Values from experiment

compound, source, unit cell
"PtAs2 (Pa-3, pyrite)", lab-measured, a = 5.93 Å
NbO2F, lab-measured, a = 3.9 Å
LiNa2GaAs2 (orthorhombic), lab-measured, "a = 12.051 Å, b = 14.034 Å, c = 5.908 Å"
"SrSnF6 (ordered ReO3 type, cubic, form listed for 953 K and below)", lab-measured, a = 8.594 Å